Laboratory data

compound	refractive index (measured)
Mg(OH)2 (P-3m1, at 589 nm, brucite, in the basal plane)	1.566
PbTe (at 1550 nm)	6.25
SiC (P63mc, at 589 nm, moissanite, hexagonal, Z = 6, in the basal plane)	2.654
MgSO4(H2O)7 (at 589 nm, epsomite, single value)	1.46
K2Mg6(Al2Si6O20)F4 (at 589 nm, fluorophlogopite, least principal value)	1.522
(VO)2H2(SO4)3(H2O)15 (at 589 nm, minasragrite, least principal value)	1.515
CsPbI3 (at 435 nm)	2.46
CsBr (at 589 nm, 297 K)	1.6971
K2La(NO3)5(H2O)2 (at 647.6 nm, least principal value)	1.495
PbO(UO3)(SiO2)(H2O) (at 589 nm, kasolite, greatest principal value)	1.967
Y3Sc2Ga3O12 (Ia-3d, garnet, Nd,Cr-doped laser crystal)	1.9626
Cs3BiCl6 (at 589 nm, greatest principal value)	1.754
CuSeO3(H2O)2 (P212121, at 589 nm, chalcomenite, middle principal value)	1.732
MgAlBO4 (at 589 nm, sinhalite, brownish-green natural gem, highest values found, least principal value)	1.676
ZnS (at 625 nm, α, in the basal plane, 298 K)	2.354
BaAl2Si2O8 (at 535 nm, paracelsian, middle principal value)	1.5867
Na2Al12O19 (at 589 nm, in the basal plane)	1.686
ZnTe (at 10600 nm)	2.7
PbZnSiO4 (Pnma, at 589 nm, larsenite, least principal value)	1.92
Mg(BO2)2 (at 589 nm, least principal value)	1.605
Cu2(SO4)O (at 589 nm, dolerophanite, greatest principal value)	1.88
GaAs (at 1-2 THz)	3.6
LiNbO3 (at 500 nm, along c)	2.24
ZnSiAs2 (at 1600 nm, along c, 298 K)	3.2889